Experimental results

## Re (P63/mmc, hcp (A3), 298 K)
Lab-measured results
resistivity: 19.5 μΩ cm

## Ir (273 K)
Lab-measured results
resistivity: 4.7 μΩ cm

## Os (P63/mmc, hcp, 295 K)
Lab-measured results
resistivity: 9.09 μΩ cm

## Cd (in the basal plane, 298 K)
Lab-measured results
resistivity: 6.8 μΩ cm

## Ni (77 K)
Lab-measured results
resistivity: 0.69 μΩ cm

## Sc (α, 295 K)
Lab-measured results
resistivity: 56.3 μΩ cm

## Cu2Mg
Lab-measured results
resistivity: 8 μΩ cm

## Cd (298 K)
Lab-measured results
resistivity: 6.81 μΩ cm

## Ce (273 K)
Lab-measured results
resistivity: 71.4 μΩ cm

## SN (linear polymer (SN)x, conductivity, perpendicular to the chains, 300 K)
Lab-measured results
resistivity: 100000 μΩ cm

## Rb2(Pt(CN)4)(FHF)0.40 (I4/mcm, conductivity along Pt chain, maximum of measured crystals, along c, 298 K)
Lab-measured results
resistivity: 625 μΩ cm

## Ir (Fm-3m, fcc, 298 K)
Lab-measured results
resistivity: 4.9 μΩ cm

## Na (electrical conductivity, 298 K)
Lab-measured results
resistivity: 4.59 μΩ cm

## Co (P63/mmc, hcp, along c, 298 K)
Lab-measured results
resistivity: 10.28 μΩ cm

## Ti5Si3 (hexagonal)
Lab-measured results
resistivity: 55 μΩ cm

## Fe (commercially pure iron, 293 K)
Lab-measured results
resistivity: 11 μΩ cm